Values from experiment

ThO2 | experimental | band gap 5.75 eV